Values from experiment

[lab-measured] SiB6 (293 to 773 K): linear thermal expansion coefficient = 5.9 10⁻⁶/K
[lab-measured] Au (nominal value, 300 K): linear thermal expansion coefficient = 15 10⁻⁶/K
[lab-measured] SiC (CVD material, 223 to 373 K): linear thermal expansion coefficient = 2.4 10⁻⁶/K
[lab-measured] LiNaCaTh(Si8O20) (cubic, 298 to 1173 K): linear thermal expansion coefficient = 5.2 10⁻⁶/K